Measured properties

Q: What heat of adsorption has been measured for W (desorption energy of neutral atoms, for Rb)?
A: 2.6 eV.